| compound | density [g/cm³], experimental |
|---|---|
| CaMg(CO3)2 (dolomite, particle specific gravity) | 2.9 |
| CaFe3O(Si2O7)(OH) (ilvaite) | 4 |
| Ru2Si (Pnma, orthorhombic) | 9.75 |
| As (trigonal, 298 K) | 5.7 |